formula, source, superconducting temperature [K]
"Tl1.82Ba2CuO5.52 (polycrystal, tetragonal, as quenched)", lab-measured, 63
(La0.925Ca0.075)2CuO4, lab-measured, 20
"TiO (Fm-3m, NaCl structure, with random lattice vacancies, almost 14%)", lab-measured, 0.7
"(V0.97Mo0.03)3Si (Pm-3n, Cr3Si type)", lab-measured, 10.4
U3Ir, lab-measured, 1.3
"W (film, fcc, metastable, small-grained, approximate value)", lab-measured, 4.6
URu2Si2 (onset of resistivity drop), lab-measured, 1.7
"Tl2Ba2CaCu2O8 (2212, annealed in oxygen flow at 400 C)", lab-measured, 104
V3Ga, lab-measured, 15
"CsCa2Fe4As4F2 (I4/mmm, 12442 type, maximum Tc)", lab-measured, 28
"ZrN (powder, cubic)", lab-measured, 9.6
"LaFe0.98Zn0.02AsO0.9F0.1 (resistive midpoint, nominal composition)", lab-measured, 25.5
"Bi2Sr2CaCu2O8 (Bi2212, underdoped)", lab-measured, 75
Al2Y, lab-measured, 0.35
La80Al20 (amorphous), lab-measured, 4.43
"Pd2HfAl (Fm-3m, polycrystal, L2_1, onset, in 25 mT)", lab-measured, 3.4
HgBa2Ca4Cu5O12 (Hg-1245), lab-measured, 110
"La1.85Sr0.15CuO4 (K2NiF4 type, highest reached)", lab-measured, 35
"Mo3Si (Pm-3n, A15)", lab-measured, 1.3
"Hg (solid, average isotopic mass 199.5 amu)", lab-measured, 4.185
Tl1.1Ba2Ca0.9Cu2.1O7.1 (tetragonal), lab-measured, 80
LaO0.95F0.05FeAs, lab-measured, 24
"YBa2Cu4O8 (124 structure, approximate)", lab-measured, 80
HoBa2Cu4O8 (orthorhombic), lab-measured, 80
YBa2Cu3O6.9 (orthorhombic), lab-measured, 92.5
"Ce2PdIn8 (P4/mmm, Ho2CoGa8 type, approximate)", lab-measured, 0.7
NdMo6Se8 (Chevrel), lab-measured, 8.2
"InSb (metallic, metastable metallic form)", lab-measured, 1.89
Tl2Ba2Ca2Cu3O10 (bulk superconductivity), lab-measured, 125
Tl0.5Pb0.5Sr2CaCu2O7 (overdoped), lab-measured, 65
Tl2Ba2CaCu2O8, lab-measured, 106
"Tl2Ba2CaCu2O8 (I4/mmm, nominal oxygen content)", lab-measured, 119